According to lab measurements, Nb3Al (Pm-3n, film, A15, evaporated thin film) has a superconducting temperature of 16.4 K.

In the laboratory, LaFeAsO0.89F0.11 (approximate value) shows a superconducting temperature of 25 K.

In the laboratory, YBa2Cu3O7 (film, oriented film) shows a superconducting temperature of 91 K.

In the laboratory, ZrOsP (P-62m, C22 (Fe2P type)) shows a superconducting temperature of 7.4 K.

According to lab measurements, Tl2Ba2Ca3Cu4O12 (Tl-2234, oxygen content nominal) has a superconducting temperature of 120 K.

According to lab measurements, BiCe0.1F0.5La0.1Nd0.3Pr0.3S2Sm0.2O0.5 (P4/nmm) has a superconducting temperature of 4.2 K.

In the laboratory, K3C60 (onset) shows a superconducting temperature of 18 K.

In the laboratory, La1.85Sr0.15CuO4 shows a superconducting temperature of 40 K.

In the laboratory, K2CsC60 (fcc) shows a superconducting temperature of 24 K.

In the laboratory, V0.8Nb0.8Mo1.4Al0.5Ga0.5 (Pm-3n, A15) shows a superconducting temperature of 3.2 K.

According to lab measurements, La1.85Sr0.15CuO4 has a superconducting temperature of 37.8 K.

In the laboratory, V3Al (Pm-3n, A15) shows a superconducting temperature of 11.8 K.

In the laboratory, Bi2Sr2Ca2Cu3O10 (film, 2-2-2-3, nominal oxygen content, actual not stated; annealed in O2) shows a superconducting temperature of 110 K.

According to lab measurements, Tl2Ba2Ca2Cu3O10 (ceramic, 2223, multiphase sample, sintered 3 h at 880 C) has a superconducting temperature of 120 K.

According to lab measurements, DyMo6S8 (Chevrel phase) has a superconducting temperature of 1.7 K.

According to lab measurements, SmFeAsO0.65F0.35 (polycrystal, fluorine content as listed, sintered at 1160-1180 C) has a superconducting temperature of 52 K.

In the laboratory, PrTi2Al20 (approximate, ambient pressure) shows a superconducting temperature of 0.2 K.

According to lab measurements, Hg0.8Tl0.2Ba2Ca2Cu3O8.489 (ceramic, oxygen annealed) has a superconducting temperature of 115 K.

According to lab measurements, Dy1.2Mo6S8 (upper end (onset) of transition range, zero pressure) has a superconducting temperature of 1.99 K.

According to lab measurements, Nb2PdS5 (C2/m, polycrystal) has a superconducting temperature of 5.9 K.

In the laboratory, HoBa2Cu3O7 (film, epitaxial (001) MOCVD film on LaAlO3, oxygen annealed) shows a superconducting temperature of 90 K.

According to lab measurements, ErRh4B4 (reentrant superconductor) has a superconducting temperature of 8.9 K.

According to lab measurements, Ga (bulk) has a superconducting temperature of 1.09 K.

In the laboratory, Rb3C60 (onset, extrapolated to zero pressure) shows a superconducting temperature of 27.4 K.

In the laboratory, Nb3Sn (Pm-3n, film, A15, ordered film, 0.32 um, residual resistivity 23 uohm cm) shows a superconducting temperature of 17.8 K.

In the laboratory, Tl2CaBa2Cu2O8 (film, 2122, zero resistivity, Ca-rich film on MgO, only this phase in XRD) shows a superconducting temperature of 95 K.

According to lab measurements, Zr0.5Nb0.5C (Fm-3m, NaCl type) has a superconducting temperature of 5.9 K.

In the laboratory, YBa2Cu3O7 (Y123, oxygen content 7-x) shows a superconducting temperature of 93 K.

According to lab measurements, CoTi2 (cubic) has a superconducting temperature of 3.44 K.

According to lab measurements, Nb0.765Sn0.235 (Pm-3n, film, A15, onset, compositionally inhomogeneous film with broad transition) has a superconducting temperature of 16.4 K.

According to lab measurements, Nb3Sn (Pm-3n, film, A15, tin vapor diffusion film on sapphire) has a superconducting temperature of 18 K.

According to lab measurements, Sr0.5Sm0.5FFeAs (P4/nmm, ZrCuSiAs type, approximate) has a superconducting temperature of 56 K.